compound, source, resistivity [μΩ cm]
"Zn (hexagonal, electrical conductivity, along c, 273 K)", experimental, 5.59
"W (bulk pure metal, 295 K)", experimental, 5.3
"Os (ideal part, residual resistivity subtracted, 100 K)", experimental, 1.9
"YBa2Cu3O7 (along a, 275 K)", experimental, 146